Laboratory data

In the laboratory, MoCl3 (for Mo, 298 K) shows an effective paramagnetic moment of 0.7 μB.

In the laboratory, TbCo2B2C (for Tb, along c) shows an effective paramagnetic moment of 9.7 μB.

According to lab measurements, Ni2GeO4 (for Ni) has an effective paramagnetic moment of 3.24 μB.

In the laboratory, CoF2 (P42/mnm, rutile, Curie-Weiss fit above about 50 K, for Co) shows an effective paramagnetic moment of 5.15 μB.

In the laboratory, Ho (for Ho) shows an effective paramagnetic moment of 11.2 μB.

In the laboratory, U3Ni3Sn4 (I-43d, Y3Au3Sb4 type, modified Curie-Weiss fit above 25 K, for U) shows an effective paramagnetic moment of 1.8 μB.

In the laboratory, NdFe4P12 (Im-3, filled skutterudite, Curie-Weiss fit above about 150 K, 1 T, for Nd) shows an effective paramagnetic moment of 3.53 μB.

In the laboratory, Lu0.976Ho0.024Ni2B2C (Curie-Weiss fit above 250 K, for Ho, along c) shows an effective paramagnetic moment of 10.58 μB.

According to lab measurements, MnPO4 (from Curie-Weiss law, for Mn) has an effective paramagnetic moment of 4.89 μB.

In the laboratory, Ti0.499Zr0.499Mn0.002 (0.2 at.% Mn in 50-50 Ti-Zr, Curie-Weiss behaviour, for Mn) shows an effective paramagnetic moment of 1.1 μB.

In the laboratory, CeIr4B4 (P42/n, NdCo4B4 type, for Ce) shows an effective paramagnetic moment of 2.51 μB.

According to lab measurements, EuSO4 (for Eu) has an effective paramagnetic moment of 7.81 μB.